By experiment, one obtains for Dy2O3 (body-centered cubic, for Dy) an effective paramagnetic moment of 10.5 μB.
Measurements on YMnSi (P4/nmm, PbFCl type, sample synthesized at 1300 C and 1.0 GPa, for Mn) yield an effective paramagnetic moment of 2.3 μB.